Laboratory data

[measured] CuS (covellite): density = 4.681 g/cm³
[measured] Ca(Ca0.5Re0.5)O3 (perovskite, from unit-cell volume): density = 5.064 g/cm³
[measured] WSi2 (tetragonal): density = 9.75 g/cm³
[measured] Bi2Se3 (R-3m, trigonal): density = 7.4 g/cm³
[measured] Cd(PO3)2 (orthorhombic): density = 3.88 g/cm³
[measured] KCl0.618Br0.382 (298 K): density = 2.302 g/cm³
[measured] BaSO4 (barite, 298 K): density = 4.473 g/cm³
[measured] Na2CuSi4O10 (P-1, litidionite type, triclinic): density = 2.9 g/cm³